Reported measurements

BaMn2Fe16O27 (W-type hexagonal ferrite) | measured | density 5.31 g/cm³
BaHgSnS4 (orthorhombic, experimental density) | measured | density 4.96 g/cm³
NH4I (cubic, 298 K) | measured | density 2.514 g/cm³
TiNbMoTaW (bcc) | measured | density 11.8 g/cm³